Laboratory data

[experimental] K2CrO4: heat of fusion = 33 kJ/mol
[experimental] BiF3: heat of fusion = 21.5 kJ/mol
[experimental] Au: heat of fusion = 12.94 kJ/mol
[experimental] K2SO4: heat of fusion = 37 kJ/mol
[experimental] Bi: heat of fusion = 11.05 kJ/mol
[experimental] CoCl2: heat of fusion = 45 kJ/mol
[experimental] Ga: heat of fusion = 5.565 kJ/mol
[experimental] GaCl3: heat of fusion = 10.9 kJ/mol
[experimental] Sb2S3: heat of fusion = 47.9 kJ/mol
[experimental] Zr(BH4)4: heat of fusion = 17.99 kJ/mol
[experimental] MgSiO3: heat of fusion = 75.3 kJ/mol
[experimental] Hg2I2: heat of fusion = 27 kJ/mol
[experimental] Si: heat of fusion = 47.28 kJ/mol
[experimental] B2O3 (α (hexagonal)): heat of fusion = 22.18 kJ/mol
[experimental] HCl (solid): heat of fusion = 1.991 kJ/mol
[experimental] N2 (hexagonal): heat of fusion = 0.72 kJ/mol